| compound | nanoindentation hardness [GPa], experimental |
|---|---|
| TiFe0.125Co0.875Sb0.875Sn0.125 (polycrystal) | 8.7 |
| TiB1.62 (film, approximate, {0001} textured sputtered coating, understoichiometric) | 45 |
| C (disordered graphite-like, indentation hardness; particles from ball-milled C60 at 8 GPa, 1000 C) | 22 |
| Si (Czochralski wafer, N-free, Lo-Hi annealed, 5 mN load) | 11.29 |